VN (film) by measurement -> Vickers hardness 29 GPa
NbC ((100) face, Meyer hardness, 1.08 HV, load about 2 N) by measurement -> Vickers hardness 26 GPa